compound	monoclinic angle β (measured) [°]
CuO (powder, PEG-assisted synthesis, calcined at 400 °C, 51 nm crystallites)	99
NaSb (monoclinic)	118
Ag4CdGe2S7 (monoclinic)	94
Ta2Rb2H(PO4)2(P5O16)	96
Mg(IO3)2(H2O)4	101
Na4GeS4	106
Nd2Si2O7 (powder, type G (pseudo-orthorhombic, P21/n))	90
YbRh3B2 (ErIr3B2 type)	91
Na0.38K0.12Ca1.8Mg5.2Al0.23Si7.8O22(OH)2 (tremolite)	105
Fe7S8 (4C pyrrhotite)	90
ThC2 (α, monoclinic)	103
Al13Fe4 (λ, monoclinic)	108
SrCl2(H2O)2 (monoclinic)	106
CdY4S7 (monoclinic)	106
LiGaO2 (β (high-pressure form, monoclinic))	95
Lu2O2SO4 (powder)	108
CeNb3O9 (monoclinic A-site-deficient perovskite)	90
FeAsO4 (powder)	104
Tl4S3 (β, synthetic)	104
Pu (alpha, 298 K)	102
Na2Si2O5 (natrosilite (β), synthetic)	104
Al2Si2O5(OH)4 (dickite, one of two cell settings listed)	104
Na2Be2Si6O15(H2O) (eudidymite)	104
MgSO4(H2O)4 (leonhardtite (starkeyite))	91